Table 4. Band gap of some solids
Material	$E_g$ (eV)
W3Re	0
dilithium tungstate	4.1